Measured properties

| composition | unit cell, experimental |
|---|---|
| Pd4Sb3 (ungavaite, tetragonal) | a = 7.739 Å, c = 24.145 Å |
| SrAl2O4 (monoclinic, stuffed tridymite type) | a = 8.447 Å, b = 8.816 Å, c = 5.163 Å |
| InPrSe3 (hexagonal) | a = 6.84 Å, c = 3.94 Å |
| BaC2 (tetragonal) | a = 4.39 Å, c = 7.04 Å |
| CdFe2O4 (Fd-3m, spinel) | a = 8.705 Å |
| La0.26Ce0.52Pr0.06Nd0.16Ni3.55Co0.75Mn0.4Al0.3 | a = 4.989 Å, c = 4.054 Å |
| CaAl2Si4O12(H2O)2 (wairakite) | a = 13.69 Å, b = 13.68 Å, c = 13.56 Å |
| Pr2Ir3Ge5 (U2Co3Si5 type) | a = 10.185 Å, b = 11.9 Å, c = 6.045 Å |
| Co2FeGe (Fm-3m, L2_1) | a = 5.738 Å |
| NaSn16Pb2SbTe20 (polycrystal, cubic) | a = 6.378 Å |
| NbGe2 (P6222, hexagonal) | a = 4.96 Å, c = 6.77 Å |
| NaCa4Al9Si27O72(H2O)24 (heulandite) | b = 17.95 Å, c = 7.435 Å |
| Pb4Y6(SiO4)6(OH)2 (P63/m, apatite) | a = 9.68 Å, c = 6.86 Å |
| CuAsS (lautite) | a = 5.47 Å, b = 11.47 Å, c = 3.78 Å |
| La (Fm-3m, fcc, form stable from 310 to 868 C) | a = 5.303 Å |
| Sr (P63/mmc, hcp, phase possibly stabilised by impurities, 521 K) | a = 4.32 Å, c = 7.06 Å |